With a gap of 2.5 eV, As₂S₃ is a semiconductor. Consider GaAs0.5Sb0.5, which has a gap of around 0.81 eV.